Experimental results

By experiment, one obtains for Yb5In2Sb6 (orthorhombic) a unit cell of a = 7.399 Å.